Values from experiment

NH4H2PO4 (r63, clamped, 546-633 nm) was studied experimentally, and its Pockels coefficient equals 5.5 pm/V. LiNbO3 (at 633 nm, trigonal 3m, r13, unclamped) was studied experimentally, and its Pockels coefficient equals 9.6 pm/V. GaN (at 633 nm, hexagonal, r33, unclamped) was studied experimentally, and its Pockels coefficient equals 1.9 pm/V. CdS (at 10600 nm, r13) was studied experimentally, and its Pockels coefficient equals 2.5 pm/V.